{"formula": "Ca(Gd0.5Nb0.5)O3 (perovskite, monoclinic)", "source": "measured", "unit cell": "a = 4.03 Å, b = 4.04 Å, c = 4.03 Å"}
{"formula": "NaTlO2 (R-3m, α-NaFeO2 type)", "source": "measured", "unit cell": "a = 3.35 Å, c = 16.52 Å"}
{"formula": "Ce (Fm-3m, fcc, 298 K)", "source": "measured", "unit cell": "a = 5.15 Å"}
{"formula": "AlBr3 (P21/a setting)", "source": "measured", "unit cell": "a = 10.22 Å, b = 7.1 Å, c = 7.49 Å"}
{"formula": "Na6MgB24O40(H2O)22 (rivadavite)", "source": "measured", "unit cell": "a = 14.779 Å, b = 8.01 Å, c = 11.128 Å"}
{"formula": "TiN (film, coating on WC-Co hard alloy, stoichiometry not measured, 298 K)", "source": "measured", "unit cell": "a = 4.226 Å"}
{"formula": "Ag0.5Al2.5S4 (Fd-3m, spinel)", "source": "measured", "unit cell": "a = 10.052 Å"}
{"formula": "TaSe2 (3R)", "source": "measured", "unit cell": "a = 3.428 Å"}
{"formula": "Pb(Mg0.5W0.5)O3 (perovskite type)", "source": "measured", "unit cell": "a = 4 Å"}
{"formula": "ZnCO3 (R-3c, G0_1 type)", "source": "measured", "unit cell": "a = 4.64 Å, c = 14.98 Å"}
{"formula": "Ni2PSn (T5, Ni2PSn type)", "source": "measured", "unit cell": "a = 12.803 Å"}
{"formula": "CrO3 (oC16)", "source": "measured", "unit cell": "a = 5.74 Å"}
{"formula": "Sr1.75Ca1.15Eu0.1(PO4)2 (R3c)", "source": "measured", "unit cell": "a = 10.65 Å, c = 38.787 Å"}
{"formula": "Cu0.5Fe0.9Rh1.6S4 (Fd-3m, spinel)", "source": "measured", "unit cell": "a = 9.82 Å"}
{"formula": "Pu (Im-3m, ε, 773 K)", "source": "measured", "unit cell": "a = 3.638 Å"}
{"formula": "Np (P4212, β, high-temperature phase)", "source": "measured", "unit cell": "a = 4.883 Å, c = 3.389 Å"}